Values from experiment

| compound | cohesive energy [kcal/mol], measured |
|---|---|
| Cu (enthalpy of atomisation at 298 K, 298 K) | 81.5 |
| Sc (enthalpy of sublimation) | 90.3 |
| V (heat of sublimation to atoms at 25 C, 298 K) | 122.8 |
| Li (heat of atomization at 300 K, 300 K) | 38 |
| SrI2 | 225.5 |
| Tb (enthalpy of formation of gaseous atoms at 298 K, 298 K) | 93 |
| Ru (enthalpy of formation of gaseous atoms, 298 K) | 160 |
| Cd (P63/mmc, hcp, enthalpy of atomization, 298 K) | 26.75 |
| Be (P63/mmc, hcp, enthalpy of atomization at 298 K, 298 K) | 78.2 |
| CdTe | 97 |
| Sb (heat of sublimation) | 62 |
| Be (P63/mmc, hcp, heat of atomization at 25 C, 298 K) | 76.63 |